Measured properties

Task: give the experimental result for MnO(OH) (at 546 nm, manganite, in air, R1 (minimum, polarised)).
Answer: reflectance 14 %

Q: What reflectance has been measured for NaCl (at 5000 nm)?
A: 4.2 %.

Q: What reflectance has been measured for NaFeS2(H2O)2 (C2/c, at 640 nm, erdite, R1, minimum of bireflectance)?
A: 9.9 %.

Task: give the experimental result for Ag (at 2000 nm, polished, near-normal incidence).
Answer: reflectance 97 %

Q: What reflectance has been measured for Sr (at 1600 nm, smooth surface, 298 K)?
A: 78 %.

Q: What reflectance has been measured for Ag (yellow light)?
A: 90 %.

Q: What reflectance has been measured for Pb2Bi2S5 (at 1000 nm, cosalite, mean over grains, unpolarised, natural mineral)?
A: 37 %.

Q: What reflectance has been measured for NiAsS (gersdorffite, white light (3050 K source), relative to pyrite 54.5%, 298 K)?
A: 48 %.

Q: What reflectance has been measured for Ag2ZnSnS4 (at 640 nm, pirquitasite, R1, natural Fe-bearing grain)?
A: 23 %.

Q: What reflectance has been measured for Cr (at 350 nm)?
A: 41 %.

Q: What reflectance has been measured for CuFe2S3 (cubic cubanite, in air, visible light, rounded)?
A: 35 %.

Task: give the experimental result for Pd6.5Ag0.5Pb4 (P3121, at 650 nm, norilskite, Ro, natural mineral, in the basal plane).
Answer: reflectance 65 %

Q: What reflectance has been measured for HgTe (at 540 nm, coloradoite)?
A: 34 %.

Task: give the experimental result for Ir (at 420 nm).
Answer: reflectance 62 %

Task: give the experimental result for CoAs3 (Im-3, skutterudite, red light).
Answer: reflectance 51 %

Task: give the experimental result for CuO (at 589 nm, tenorite, minimum over orientations, anisotropic).
Answer: reflectance 19 %